Measured properties

## NaCl (halite)
Experimental results
Young's modulus: 37 GPa

## SiO2 (amorphous, fused quartz, isotropic)
Experimental results
Young's modulus: 73.1 GPa

## Re (P63/mmc, hcp)
Experimental results
Young's modulus: 461 GPa

## SiC (ceramic, commercial grade NL203, 298 K)
Experimental results
Young's modulus: 451.6 GPa

## NiCoFeCr (fcc)
Experimental results
Young's modulus: 232.9 GPa

## ZrO2 (ceramic, dense, CaO-stabilised, 298 K)
Experimental results
Young's modulus: 250 GPa

## MoS2 (monolayer, in the basal plane)
Experimental results
Young's modulus: 270 GPa

## BaSnO3 (ceramic, cubic)
Experimental results
Young's modulus: 244 GPa

## Ta (Im-3m, bcc, annealed)
Experimental results
Young's modulus: 186 GPa

## ZnO (298 K)
Experimental results
Young's modulus: 124 GPa

## Al (polycrystal, 298 K)
Experimental results
Young's modulus: 69.14 GPa

## Mo (1273 K)
Experimental results
Young's modulus: 269.68 GPa

## Ho
Experimental results
Young's modulus: 67.17 GPa

## Ni (polycrystal, polycrystalline average)
Experimental results
Young's modulus: 210 GPa

## Zr0.9Y0.2O2.1 (ceramic, hot-pressed, 10 mol% yttria-stabilised zirconia)
Experimental results
Young's modulus: 219 GPa

## AlN (ceramic)
Experimental results
Young's modulus: 379 GPa